Laboratory data

Q: What refractive index has been measured for H2O (P63/mmc, at 706 nm, ice Ih, relative to vacuum, along c, 270.15 K)?
A: 1.3.